compound, source, Néel temperature [K]
"Nd0.5Sr0.5MnO3 (CE-type, first-order, coincides with charge ordering)", experimental, 155
CoRb3Cl5, experimental, 1.1